Experimental results

formula, source, unit cell
"Gd1.14Fe4B4 (P42/n, 298 K)", measured, a = 7.07 Å
"In0.02Ga0.98As (powder, layer removed from substrate, unstrained; composition derived from Vegard's law)", measured, a = 5.66 Å
KV2F6 (tetragonal tungsten bronze type), measured, "a = 12.61 Å, c = 3.93 Å"
"Mo2BC (complex orthorhombic, nominal composition)", measured, "a = 3.09 Å, b = 17.35 Å, c = 3.05 Å"
"Ce2Te3 (I-43d, Th3P4 type)", measured, a = 9.53 Å
NiCr2O4 (I41/amd), measured, c = 8.44 Å
Cs5In3As4 (monoclinic), measured, "a = 17.04 Å, b = 12.25 Å, c = 18.11 Å"
Al8FeMg3Si6 (hP18), measured, "a = 6.63 Å, c = 7.94 Å"
"TiO2 (P42/mnm, powder, rutile, sol-gel, annealed at 773 K, minority phase beside anatase)", measured, "a = 4.59 Å, c = 2.96 Å"
Tl3P3O9, measured, "a = 12.04 Å, b = 18.74 Å, c = 8.94 Å"
Mn3Si2Te6 (hexagonal), measured, c = 14.26 Å
"Cs2TeI6 (Fm-3m, cubic)", measured, a = 11.72 Å
"Pu (beta, I2/m setting, 463 K)", measured, "a = 9.28 Å, b = 10.46 Å, c = 7.86 Å"
PrCrO3 (orthorhombic), measured, "a = 5.44 Å, b = 5.48 Å, c = 7.71 Å"
LaGaO3 (perovskite), measured, a = 3.88 Å
ZrSm2S5 (orthorhombic), measured, "a = 11.49 Å, b = 7.28 Å, c = 7.91 Å"
"Na10NbGaAs6 (monoclinic, 200 K)", measured, "a = 8.32 Å, b = 7.52 Å, c = 13.55 Å"
LaP (rock-salt), measured, a = 6.03 Å
LiGe2N3 (wurtzite-related), measured, "a = 9.52 Å, b = 5.5 Å, c = 5.04 Å"
TiC0.55, measured, a = 4.28 Å
Mg3(PO4)2(H2O)8 (bobierrite), measured, "a = 10.07 Å, c = 4.66 Å"
"H2Se (Fm-3m, cubic, C1 type)", measured, a = 6.03 Å
"BN (R3m, rhombohedral)", measured, c = 9.99 Å
CaSiO3 (parawollastonite (monoclinic)), measured, "a = 15.42 Å, b = 7.32 Å, c = 7.07 Å"
CaNi(CN)4(H2O)5 (orthorhombic cell), measured, "a = 17.13 Å, b = 18.76 Å, c = 6.77 Å"
Tl2CaFe(NO2)6, measured, a = 10.32 Å
"ZnMnCrO4 (I41/amd, tetragonal hausmannite type)", measured, c = 8.62 Å
Na2Al22O34 (β-alumina), measured, "a = 5.58 Å, c = 22.45 Å"
"Bi2Sr2CaCu2O8 (tetragonal Bi-2212, optimum oxygen content)", measured, "a = 5.4 Å, c = 30.9 Å"
"Mn2Ga (P63/mmc, film, D0_19, sputtered film on Ru (0001))", measured, c = 4.38 Å
"Al2SiO5 (sillimanite, 298 K)", measured, "a = 7.49 Å, b = 7.68 Å, c = 5.78 Å"
"Al6Si2O13 (mullite, regression of lattice parameter data, value at 0 C, 273 K)", measured, "a = 7.55 Å, b = 7.69 Å, c = 2.88 Å"